Values from experiment

GaCl3 by measurement -> melting point 77 °C